In the laboratory, Y2Co17 (P63/mmc, Th2Ni17 type, main phase of as-cast RCo7 alloy) shows a Curie temperature of 894 °C.